Laboratory data

- KCl0.832Br0.168 (298 K): density (experimental) 2.129 g/cm³
- (CaO)3(Al2O3)(CaSO4)(H2O)12: density (experimental) 1.92 g/cm³
- Pt (293 K): density (experimental) 21.44 g/cm³
- UB12 (cubic, theoretical density): density (experimental) 5.86 g/cm³
- LiAlSi2O6 (C2/c, spodumene, approximate average specific gravity of gem material): density (experimental) 3.18 g/cm³
- NH4Br (cubic, 298 K): density (experimental) 2.436 g/cm³
- Mg(HCO3)(OH)(H2O)2 (P21/c, nesquehonite, from X-ray cell): density (experimental) 1.856 g/cm³
- YB6 (Pm-3m, CaB6 type): density (experimental) 3.67 g/cm³
- Pb3(AsO4)2 (P21/c): density (experimental) 7.8 g/cm³
- Ba(Pb0.33Ta0.67)O3 (perovskite-type): density (experimental) 8.108 g/cm³
- Cr (Im-3m): density (experimental) 7.17 g/cm³
- Ta (polycrystal, annealed): density (experimental) 16.6 g/cm³
- SiO2 (beta-quartz, high-temperature phase, stable above 573 C): density (experimental) 2.53 g/cm³
- Al2Si2O5(OH)4 (Cc, dickite): density (experimental) 2.588 g/cm³
- Fe2B(PO4)3 (trigonal, calculated from X-ray cell): density (experimental) 3.2758 g/cm³
- MgF2 (given as specific gravity): density (experimental) 3.13 g/cm³
- Ni(NH3)6I2 (cubic): density (experimental) 2.101 g/cm³
- S (amorphous): density (experimental) 2.046 g/cm³
- CuO (C2/c, X-ray density): density (experimental) 6.515 g/cm³
- Pt (specific gravity): density (experimental) 21.4 g/cm³
- La2S3 (hexagonal, 284 K): density (experimental) 4.911 g/cm³
- Na4SiO4 (β (low temperature)): density (experimental) 2.58 g/cm³
- Ti2N: density (experimental) 4.913 g/cm³
- LaNi5 (as-cast, 298 K): density (experimental) 8.3 g/cm³